Measured properties

formula	thermal conductivity (lab-measured) [W/(m K)]
Al (300 K)	237
Zr (673 K)	21
Fe3C (300 K)	8
MgO (Fm-3m, periclase, 422 K)	33
MgAl2O4 (polycrystal, 773 K)	9
Cs (solid)	36
Fe (total, at twice the Debye temperature)	45
Sb2Te3 (film, lattice part, in-plane of film, along in film plane, 316 K)	4.1
Be (P63/mmc, hcp, 673 K)	115
Be (1200 K)	79
Yb0.12Y2.88Al5O12 (298 K)	8.2
Sn (373 to 393 K)	62